{"formula": "PuTe (Fm-3m, NaCl type)", "source": "lab-measured", "unit cell": "a = 6.183 Å"}
{"formula": "Ta2O5 (β, orthorhombic, small subcell)", "source": "lab-measured", "unit cell": "c = 3.89 Å"}
{"formula": "PbSO4 (anglesite)", "source": "lab-measured", "unit cell": "a = 6.959 Å, b = 8.482 Å, c = 5.398 Å"}
{"formula": "RhSi (P213, FeSi type)", "source": "lab-measured", "unit cell": "a = 4.674 Å"}
{"formula": "Ba4Y2Cu7O14 (oxygen content 14+delta)", "source": "lab-measured", "unit cell": "a = 3.851 Å, b = 3.869 Å, c = 50.29 Å"}
{"formula": "Na2Al2Si3O10(H2O)2 (natrolite)", "source": "lab-measured", "unit cell": "a = 18.29 Å, b = 18.64 Å, c = 6.59 Å"}
{"formula": "Mn3O4 (γ, cubic)", "source": "lab-measured", "unit cell": "a = 8.7 Å"}
{"formula": "PbSm2Se4 (I-43d, Th3P4 type)", "source": "lab-measured", "unit cell": "a = 8.909 Å"}
{"formula": "Co(NH3)6(SO4)(ClO3) (K2PtCl6 type)", "source": "lab-measured", "unit cell": "a = 10.8 Å"}
{"formula": "SrAl0.5Ta0.5O3 (Pm-3m, simple cubic perovskite)", "source": "lab-measured", "unit cell": "a = 3.895 Å"}
{"formula": "FeS2 (Pa-3, polycrystal, pyrite, natural mineral in ore)", "source": "lab-measured", "unit cell": "a = 5.411 Å"}
{"formula": "PrCu2In (Fm-3m, MnCu2Al type)", "source": "lab-measured", "unit cell": "a = 6.757 Å"}
{"formula": "Bi2Sr2Ca2Cu3O10 (orthorhombic, oxygen content 10+x)", "source": "lab-measured", "unit cell": "a = 5.4 Å, b = 5.41 Å, c = 37.07 Å"}
{"formula": "Tm3Ni7B2 (P63/mmc, 298 K)", "source": "lab-measured", "unit cell": "c = 14.231 Å"}
{"formula": "SiO2 (fibrous silica-W (orthorhombic), 293 K)", "source": "lab-measured", "unit cell": "a = 4.7 Å, b = 5.2 Å, c = 8.4 Å"}
{"formula": "CeSi2 (I41/amd, ThSi2 type, along c)", "source": "lab-measured", "unit cell": "c = 13.86 Å"}